compound & method & cohesive energy [kJ/mol] \\
\hline
B (0 K) & experiment & 566 \\
Nb (atomisation enthalpy at 298 K, from standard state, 298 K) & experiment & 724 \\
Cr (standard enthalpy of atomisation from the element's standard state, not 0 K energy) & experiment & 397 \\
Lu (hcp, atomization enthalpy at 298.15 K, not 0 K, 298.15 K) & experiment & 428 \\
K (standard atomization enthalpy at 298 K, not 0 K, 298 K) & experiment & 89 \\
Mg (sublimation enthalpy to atoms) & experiment & 147.7 \\
Kr (solid) & experiment & 10.84 \\
Mg (enthalpy of atomisation) & experiment & 146.4 \\